Ni (historical 1819 data) by measurement -> heat capacity 25 J/(mol K)
Al (approximate) by measurement -> heat capacity 26 J/(mol K)
Ti (P63/mmc, hcp, commercially pure) by measurement -> heat capacity 26 J/(mol K)
Ni (polycrystal, commercial purity, 99.6% Ni) by measurement -> heat capacity 27 J/(mol K)
AlF3 (from polynomial fit to data, 298 K) by measurement -> heat capacity 75 J/(mol K)
CsCl (298.15 K) by measurement -> heat capacity 52 J/(mol K)
Er (mean over 0-100 C, 273 to 373 K) by measurement -> heat capacity 28 J/(mol K)
Zn by measurement -> heat capacity 26 J/(mol K)